- Mo (298 K): Young's modulus (experimental) 333.43 GPa
- ZrSiO4 (ceramic, zircon, sintered, 5-15% porosity): Young's modulus (experimental) 207 GPa
- Al (bulk material, 298 K): Young's modulus (experimental) 69 GPa
- Zr (298 K): Young's modulus (experimental) 96.5 GPa
- Pb (polycrystal, rolled): Young's modulus (experimental) 15 GPa
- WC (fibre or wire, along its axis): Young's modulus (experimental) 717 GPa
- Cu (polycrystal, annealed, 298 K): Young's modulus (experimental) 117 GPa
- Co: Young's modulus (experimental) 206 GPa
- Zr0.5Hf0.5CoSn0.01Sb0.99 (polycrystal, half-Heusler, hot-pressed): Young's modulus (experimental) 246.4 GPa
- SiO2 (amorphous, bulk fused silica): Young's modulus (experimental) 78 GPa
- Si (Fd-3m, diamond, along [111], 300 K): Young's modulus (experimental) 185 GPa
- Al (Fm-3m, fcc): Young's modulus (experimental) 70.5 GPa
- Bi: Young's modulus (experimental) 34.02 GPa
- Al (polycrystal, 99% pure, annealed): Young's modulus (experimental) 70 GPa
- Ag (minimum over crystal directions): Young's modulus (experimental) 42.7 GPa
- Hf (polycrystal average from elastic constants): Young's modulus (experimental) 142.9 GPa